Ni0.6088Cu0.3208Si0.0704 (fcc, modified Curie-Weiss fit with Pauli term, for Ni) | measured | effective paramagnetic moment 0.62 μB